PtSb (P63/mmc, NiAs type) by measurement -> unit cell a = 4.13 Å, c = 5.482 Å